As measured, NiAs2 (rammelsbergite) is found to have a unit cell of a = 4.78 Å, b = 5.78 Å, c = 3.53 Å.

NdBN2 (monoclinic) was studied experimentally, and its unit cell equals a = 6.95 Å, b = 12.077 Å, c = 5.856 Å.